Reported measurements

- Pd (298 K): heat capacity (experimental) 26 J/(mol K)
- Al6Si2O13 (298 K): heat capacity (experimental) 325 J/(mol K)
- Sb (288 K): heat capacity (experimental) 25 J/(mol K)
- Sn (291 to 293 K): heat capacity (experimental) 29 J/(mol K)
- CoCO3 (298 K): heat capacity (experimental) 80 J/(mol K)
- Mn (cubic, 293 K): heat capacity (experimental) 26 J/(mol K)
- LiF (271.7 K): heat capacity (experimental) 40 J/(mol K)
- Tc (P63/mmc, hcp): heat capacity (experimental) 24 J/(mol K)
- CeS (cubic): heat capacity (experimental) 50 J/(mol K)
- KI (Fm-3m, NaCl structure, zero-pressure intercept of linear fit, 298 K): heat capacity (experimental) 50 J/(mol K)
- S: heat capacity (experimental) 23 J/(mol K)
- Pr2O3: heat capacity (experimental) 118 J/(mol K)
- LiBr (Fm-3m, rock salt, 295 K): heat capacity (experimental) 49 J/(mol K)
- WS2 (298 K): heat capacity (experimental) 64 J/(mol K)
- Ca10(PO4)6(OH)2 (P63/m, hydroxylapatite, 298 K): heat capacity (experimental) 770 J/(mol K)
- PuO2 (298.15 K): heat capacity (experimental) 66 J/(mol K)